Experimental results

Measurements on Ni95Co5 yield a saturation magnetostriction of -35 10⁻⁶.

Measurements on Fe72Cr10Si5B13 (amorphous, melt-quenched ribbon, 298 K) yield a saturation magnetostriction of 6.7 10⁻⁶.

By experiment, one obtains for Fe84Ga16 (along [100]) a saturation magnetostriction of 180 10⁻⁶.

By experiment, one obtains for Fe66Co18B15Si1 (amorphous, 298 K) a saturation magnetostriction of 35 10⁻⁶.

By experiment, one obtains for Fe2O3 (powder, γ, particles in magnetic recording tape) a saturation magnetostriction of -5 10⁻⁶.

By experiment, one obtains for Fe80B20 (amorphous, approximate value) a saturation magnetostriction of 30 10⁻⁶.

By experiment, one obtains for Mn0.6Fe2.4O4 (spinel, along [100], 293 K) a saturation magnetostriction of -5 10⁻⁶.

Measurements on Gd3Fe5O12 (polycrystal, approximate) yield a saturation magnetostriction of -1 10⁻⁶.

Measurements on Fe3O4 (cubic, along [111]) yield a saturation magnetostriction of 78 10⁻⁶.

Measurements on Fe2.9Ti0.1O4 (titanomagnetite, along [111], 290 K) yield a saturation magnetostriction of 96 10⁻⁶.

By experiment, one obtains for Er3Fe5O12 (Ia-3d, garnet, along [100], 196 K) a saturation magnetostriction of 4.1 10⁻⁶.

By experiment, one obtains for Y3Fe4.81Al0.19O12 (garnet, along [100], 77 K) a saturation magnetostriction of -1.45 10⁻⁶.